Task: give the experimental result for InSb (F-43m, at 365 nm, zincblende).
Answer: refractive index 3.5

Q: What refractive index has been measured for ZnO (film, at 550 nm)?
A: 2.

Task: give the experimental result for NiAs (P63/mmc, nickeline, red light, in the basal plane).
Answer: refractive index 1.1

Q: What refractive index has been measured for SiO2 (quartz, average refractive index)?
A: 1.6.

Task: give the experimental result for Na3AlF6 (film, cryolite, typical average for coatings).
Answer: refractive index 1.4

Q: What refractive index has been measured for KF(H2O)2 (at 589 nm, greatest principal value, 298 K)?
A: 1.4.

Q: What refractive index has been measured for BN (hexagonal, wavelength between 540 and 590 nm, in the basal plane)?
A: 2.2.

Q: What refractive index has been measured for MgCO3(H2O)3 (P21/c, at 589 nm, nesquehonite, least principal value)?
A: 1.4.

Task: give the experimental result for Al2O3 (at 486.1 nm, sapphire, along c).
Answer: refractive index 1.8

Q: What refractive index has been measured for FeGe(OH)6 (at 589 nm, stottite, along c)?
A: 1.7.

Q: What refractive index has been measured for Mn3Al2(SiO4)3 (Ia-3d, spessartite garnet, gemstone)?
A: 1.8.

Q: What refractive index has been measured for GaP (at 1000 nm)?
A: 3.2.